Reported measurements

## Mg2Si (cubic)
Experimental results
microindentation hardness: 450 kgf/mm²

## HfC (50 g load, 293 K)
Experimental results
microindentation hardness: 2700 kgf/mm²